Laboratory data

| compound | magnetic order, measured |
|---|---|
| SmCrO3 (Cr sublattice, with weak ferromagnetism) | antiferromagnetic |
| GdTe | antiferromagnetic |
| Lu2Fe14B (P42/mnm, 77 K) | ferromagnetic |
| Pr0.67Sr0.33Mn0.98Fe0.02O3 (Pnma, polycrystal, orthorhombic perovskite) | ferromagnetic |